[lab-measured] Cu0.795Sn0.205 (polycrystal, δ, for Cu, 713 to 848 K): diffusion prefactor D0 = 4.7 cm²/s
[lab-measured] CdTe (in vacuum, for In, 723 to 1273 K): diffusion prefactor D0 = 0.041 cm²/s
[lab-measured] Ta0.3W0.7 (polycrystal, intrinsic diffusion coefficient, for W, 1573 to 2373 K): diffusion prefactor D0 = 0.17 cm²/s
[lab-measured] Ni0.5073Ga0.4927 (polycrystal, for Ni, 1083 to 1384 K): diffusion prefactor D0 = 0.0122 cm²/s
[lab-measured] Ti (Im-3m, β, for Ti, 1163 to 1853 K): diffusion prefactor D0 = 0.00163 cm²/s
[lab-measured] Fe (Fm-3m, gamma, chemical diffusion, 0-0.59 at% Mo, for Mo, 1423 to 1533 K): diffusion prefactor D0 = 0.068 cm²/s
[lab-measured] Fe (Fm-3m, γ, fcc, interstitial diffusion, for N): diffusion prefactor D0 = 0.91 cm²/s
[lab-measured] SiO2 (amorphous, film, phosphosilicate source, N2 ambient, for P): diffusion prefactor D0 = 0.186 cm²/s